[lab-measured] TaCl3 (298 K): formation enthalpy = -130 kcal/mol
[lab-measured] Mg3Al2Si3O12 (298 K): formation enthalpy = -1480 kcal/mol
[lab-measured] CaCN2 (298 K): formation enthalpy = -85 kcal/mol
[lab-measured] Co3N (298 K): formation enthalpy = 2 kcal/mol
[lab-measured] CdBr2(NH3)1 (298 K): formation enthalpy = -103 kcal/mol
[lab-measured] NH4CNS (298 K): formation enthalpy = -18 kcal/mol
[lab-measured] CaMg2 (P63/mmc, MgZn2 type, 298 K): formation enthalpy = -9.4 kcal/mol
[lab-measured] Ag2CO3 (298 K): formation enthalpy = -121 kcal/mol
[lab-measured] ZrC (298 K): formation enthalpy = -48 kcal/mol
[lab-measured] Ca2B6O11 (298 K): formation enthalpy = -1290 kcal/mol
[lab-measured] KBH4 (298 K): formation enthalpy = -54 kcal/mol
[lab-measured] NH4Cl (solid, 298 K): formation enthalpy = -76 kcal/mol
[lab-measured] As2O3 (cubic, 298 K): formation enthalpy = -157 kcal/mol
[lab-measured] SbCd (298 K): formation enthalpy = -3 kcal/mol
[lab-measured] Na4P2O7 (298 K): formation enthalpy = -762 kcal/mol
[lab-measured] PuOCl (P4/nmm, PbFCl type): formation enthalpy = -224 kcal/mol
[lab-measured] MnS (green, 298 K): formation enthalpy = -47 kcal/mol
[lab-measured] NH4I: formation enthalpy = -49 kcal/mol
[lab-measured] FeAl3 (298 K): formation enthalpy = -27 kcal/mol
[lab-measured] CaSiO3 (I, pseudo-wollastonite, 298 K): formation enthalpy = -377 kcal/mol
[lab-measured] Ca(H2PO4)2 (amorphous): formation enthalpy = -742 kcal/mol
[lab-measured] UOF(OH) (298 K): formation enthalpy = -333 kcal/mol
[lab-measured] Pr2O3 (La2O3 type, 298 K): formation enthalpy = -436 kcal/mol
[lab-measured] CrAl7 (298 K): formation enthalpy = -22 kcal/mol